Measured properties

Experiments find that PbSO4 (at 589 nm, anglesite, anisotropic crystal) has a refractive index of 1.8823.
Experiment gives K2Mg2(SO4)3 (at 589 nm, langbeinite, isotropic) a refractive index of 1.53.
Experiments find that (NH4)2Ca2V10O28(H2O)15 (at 589 nm, middle principal value) has a refractive index of 1.79.
Experiments find that CuBr (at 532 nm, cubic) has a refractive index of 2.164.
Experiments find that Si (at 5000 nm) has a refractive index of 3.4.
Experiments find that C (film, at 1500 nm, indicative) has a refractive index of 2.095.
Experiment gives NaCa2Al5Si5O20(H2O)6 (at 589 nm, thomsonite, orthorhombic) a refractive index of 1.531.
Experiment gives Gd3Sc2Ga3O12 (at 633 nm) a refractive index of 1.967.
Experiments find that Al6Si2O13 (at 589 nm, mullite, synthetic, least principal value) has a refractive index of 1.642.
Experiments find that Rb2Zn(SO4)2(H2O)6 (at 434 nm, monoclinic, middle principal value) has a refractive index of 1.498.
Experiment gives MgCl2(H2O)6 (at 589 nm, bischofite) a refractive index of 1.5.
Experiment gives LiNbO3 (at 454.5 nm, Li-rich, Li/Nb = 0.996, vapour transport equilibrated, along c, 298 K) a refractive index of 2.2608.
Experiment gives LiI(H2O)3 (at 589 nm, hexagonal, along c) a refractive index of 1.625.
Experiments find that KI (infrared optical material) has a refractive index of 1.63.
Experiment gives SiC (at 589 nm, hexagonal moissanite, along c) a refractive index of 2.691.
Experiment gives Fe3(PO4)2(OH)2(H2O)4 (at 589 nm, whitmoreite) a refractive index of 1.725.
Experiments find that As2O3 (at 589 nm, 3-coordinate polymorph) has a refractive index of 1.755.
Experiment gives U2(UO2)4O6(OH)4(H2O)9 (at 589 nm, ianthinite, greatest principal value) a refractive index of 1.91.
Experiment gives Ca2Mn(AsO4)2(H2O)2 (at 589 nm, parabrandtite, middle principal value) a refractive index of 1.721.
Experiments find that BaAl2O4 (at 589 nm) has a refractive index of 1.683.
Experiment gives PbCO3 (at 589 nm, cerussite, single value) a refractive index of 2.08.
Experiments find that Rb3MoO3F3 (at 589 nm) has a refractive index of 1.583.
Experiment gives GaP (in the THz range) a refractive index of 3.34.
Experiments find that Al2O3 (film, at 260 nm, γ) has a refractive index of 1.731.
Experiments find that As2Se3 (amorphous, at 10000 nm, 298 K) has a refractive index of 2.7781.
Experiments find that ZnS (F-43m, at 589 nm, sphalerite, 286 K) has a refractive index of 2.3695.
Experiments find that MgZnF4 (at 589 nm, middle principal value) has a refractive index of 1.4.
Experiment gives PbZnSiO4 (at 589 nm, larsenite, greatest principal value) a refractive index of 1.96.
Experiments find that NaCaB5O9(H2O)5 (at 589 nm, probertite, middle principal value) has a refractive index of 1.524.
Experiment gives BaF2 (Fm-3m, at 2600 nm, fluorite) a refractive index of 1.4626.
Experiments find that BaMn2FeO(Si2O7)(OH) (at 589 nm, orthoericssonite, natural, Sweden, middle principal value) has a refractive index of 1.833.
Experiment gives K2FeCl4(H2O)2 (at 589 nm, douglasite, middle principal value) a refractive index of 1.5.